Task: give the experimental result for Na2HPO4(H2O)7 (monoclinic, single listed value).
Answer: refractive index 1.4424

Task: give the experimental result for Pt (film, at 589 nm, fired-on layer).
Answer: refractive index 1.76

Q: What refractive index has been measured for Pu2O3 (at 671 nm)?
A: 2.44.

Task: give the experimental result for Sc2O3 (film, at 650 nm, mean of seven laboratories).
Answer: refractive index 1.83

Q: What refractive index has been measured for TlCl (extrapolated to infinite wavelength)?
A: 2.162.

Task: give the experimental result for GeO2 (quartz).
Answer: refractive index 1.735

Q: What refractive index has been measured for Li (at 633 nm)?
A: 0.221.

Task: give the experimental result for Sr(OH)2(H2O)8 (P4/mcc, at 589 nm, tetragonal, larger principal index).
Answer: refractive index 1.4991